- Ta2O5 (298 K): formation enthalpy (experimental) -2048 kJ/mol
- TiCl2 (298.15 K): formation enthalpy (experimental) -515.47 kJ/mol
- ZnCl2 (α, 298 K): formation enthalpy (experimental) -415.3 kJ/mol
- AgONC (fulminate): formation enthalpy (experimental) 180 kJ/mol
- FeS2 (Pnnm, marcasite, 298 K): formation enthalpy (experimental) -154 kJ/mol
- Mn(OH)2 (amorphous, precipitate, 298 K): formation enthalpy (experimental) -695.4 kJ/mol
- CdCl2: formation enthalpy (experimental) -385 kJ/mol
- Ce2O3: formation enthalpy (experimental) -1804 kJ/mol
- MgSiO3 (enstatite, 298.15 K): formation enthalpy (experimental) -1545.6 kJ/mol
- Gd2O3 (from heat of combustion of Gd metal, per Gd atom): formation enthalpy (experimental) -1816 kJ/mol
- Co3O4 (cubic): formation enthalpy (experimental) -892 kJ/mol
- KN3 (I4/mcm, tetragonal, F5_2, 298 K): formation enthalpy (experimental) -1.4 kJ/mol
- MnO2: formation enthalpy (experimental) -522.1 kJ/mol
- Tm2O3: formation enthalpy (experimental) -1891.3 kJ/mol
- SnF2 (monoclinic): formation enthalpy (experimental) -649 kJ/mol
- PdH0.7: formation enthalpy (experimental) -14.4 kJ/mol
- LaC2 (298 K): formation enthalpy (experimental) -87.4 kJ/mol
- Np2O5 (well-crystallised, anhydrous, 298.15 K): formation enthalpy (experimental) -2162.7 kJ/mol
- MoS2 (298 K): formation enthalpy (experimental) -276.01 kJ/mol
- NiTe (298 K): formation enthalpy (experimental) -38 kJ/mol
- TaC (298.15 K): formation enthalpy (experimental) -142.7 kJ/mol
- AgIO3 (orthorhombic, 298 K): formation enthalpy (experimental) -169 kJ/mol
- Mg7Si8O22(OH)2 (anthophyllite, from the elements, adjusted for consistency with phase equilibria, 298 K): formation enthalpy (experimental) -12069 kJ/mol
- LaH2: formation enthalpy (experimental) -210 kJ/mol
- Na0.54UO3 (δ, 298.15 K): formation enthalpy (experimental) -1376.9 kJ/mol
- Mg2Ni: formation enthalpy (experimental) -51.9 kJ/mol
- KHS: formation enthalpy (experimental) -264 kJ/mol
- H2N2O2 (solid, nitroazane, 298.15 K): formation enthalpy (experimental) -89.5 kJ/mol
- HfO2 (298 K): formation enthalpy (experimental) -1137 kJ/mol
- Ag2FeSnS4 (from EMF temperature dependence, 298-411 K, 298 K): formation enthalpy (experimental) -330.18 kJ/mol
- Ni2Ge: formation enthalpy (experimental) -111 kJ/mol
- Na2SeO4 (Fddd, orthorhombic, 298 K): formation enthalpy (experimental) -1080 kJ/mol